{"formula": "Si (n-type, after 550 C sintering, with Al)", "source": "lab-measured", "Schottky barrier for electrons [eV]": 0.9}
{"formula": "Si ((111) face, intimate contact on vacuum-cleaved surface, with Pt)", "source": "lab-measured", "Schottky barrier for electrons [eV]": 0.71}
{"formula": "GaN (5 nm metal film, annealed 450 C in N2, with Ni)", "source": "lab-measured", "Schottky barrier for electrons [eV]": 0.96}
{"formula": "Si ((111) face, n-type, polycrystalline contact, with W)", "source": "lab-measured", "Schottky barrier for electrons [eV]": 0.66}
{"formula": "TiO2 (film, approximate, after annealing in air at 250 C, with Ag)", "source": "lab-measured", "Schottky barrier for electrons [eV]": 0.9}
{"formula": "CuInSe2 (with Au)", "source": "lab-measured", "Schottky barrier for electrons [eV]": 0.5}
{"formula": "ZnO (n-type, with Au)", "source": "lab-measured", "Schottky barrier for electrons [eV]": 0.77}
{"formula": "ZnO ((000-1) face, chemically cleaned, air-exposed, highest value, with Ag)", "source": "lab-measured", "Schottky barrier for electrons [eV]": 0.97}
{"formula": "ZnO ((10-10) face, n-type, with Au)", "source": "lab-measured", "Schottky barrier for electrons [eV]": 0.65}
{"formula": "CdS (n-type, with Pd, 300 K)", "source": "lab-measured", "Schottky barrier for electrons [eV]": 0.53}
{"formula": "SiO2 (metal Fermi level to SiO2 conduction band edge, MOS structure, with Ag)", "source": "lab-measured", "Schottky barrier for electrons [eV]": 4.2}
{"formula": "ZnO ((000-1) face, O-polar, ideality factor 1.00, with Pt)", "source": "lab-measured", "Schottky barrier for electrons [eV]": 0.39}
{"formula": "ZnO (film, (11-20) face, n-type, MOCVD epitaxial film, with Ag, 298 K)", "source": "lab-measured", "Schottky barrier for electrons [eV]": 0.89}
{"formula": "CdSe (n-type, with Pd)", "source": "lab-measured", "Schottky barrier for electrons [eV]": 0.42}
{"formula": "CdTe (n-type, with Pt, 300 K)", "source": "lab-measured", "Schottky barrier for electrons [eV]": 0.89}
{"formula": "SiC (P63mc, film, (0001) face, 4H, effective barrier, n-type epilayer, ideality factor 1.9, with Ni, 350 K)", "source": "lab-measured", "Schottky barrier for electrons [eV]": 1.5}
{"formula": "InP (n-type, approximate value, with Ag)", "source": "lab-measured", "Schottky barrier for electrons [eV]": 0.5}
{"formula": "InP (vacuum cleaved, with Ag, 300 K)", "source": "lab-measured", "Schottky barrier for electrons [eV]": 0.54}
{"formula": "Al0.48In0.52As (film, with Al)", "source": "lab-measured", "Schottky barrier for electrons [eV]": 0.8}
{"formula": "SiC ((0001) face, 6H, n-type, 15 A Cu deposited at room temperature, with Cu, 298 K)", "source": "lab-measured", "Schottky barrier for electrons [eV]": 0.6}
{"formula": "Si (earlier reports, (111) and (100) substrates, with NiSi)", "source": "lab-measured", "Schottky barrier for electrons [eV]": 0.66}
{"formula": "Si ((111) face, epitaxial, (7x7) interface, with Pb)", "source": "lab-measured", "Schottky barrier for electrons [eV]": 0.7}
{"formula": "Ge (with Ag, 300 K)", "source": "lab-measured", "Schottky barrier for electrons [eV]": 0.54}
{"formula": "CdTe (n-type, chemically etched (Br in methanol) surface, approximate, with Hg)", "source": "lab-measured", "Schottky barrier for electrons [eV]": 0.7}
{"formula": "GaAs ((100) face, n-type, 10 A Te interlayer, with Au)", "source": "lab-measured", "Schottky barrier for electrons [eV]": 0.83}
{"formula": "CdS (n-type; average where reported values spread, with Au, 300 K)", "source": "lab-measured", "Schottky barrier for electrons [eV]": 0.78}
{"formula": "GaAs ((100) face, n-type, sulfur-passivated surface, apparent barrier, annealed up to 350 C, with RuO2, 298 K)", "source": "lab-measured", "Schottky barrier for electrons [eV]": 0.84}
{"formula": "Al0.48In0.52As (film, approximate value, undoped film, epitaxial Al, with Al)", "source": "lab-measured", "Schottky barrier for electrons [eV]": 0.8}
{"formula": "CdSe (film, n-type, chemically deposited polycrystalline film, measured at 1 MHz, with Pt)", "source": "lab-measured", "Schottky barrier for electrons [eV]": 0.62}
{"formula": "SiC (P63mc, 4H, n-type, before anneal, approximate, with Pt)", "source": "lab-measured", "Schottky barrier for electrons [eV]": 1.7}
{"formula": "Si ((001) face, n-type, laterally homogeneous contact, from I/V barrier versus ideality factor, with PtSi)", "source": "lab-measured", "Schottky barrier for electrons [eV]": 0.9}
{"formula": "TiO2 (in air, 400 A thick Ru film; falls to zero in hydrogen, with Ru)", "source": "lab-measured", "Schottky barrier for electrons [eV]": 0.6}